Experimental results

When B4C (theoretical full density) is measured, the density is 2.52 g/cm³.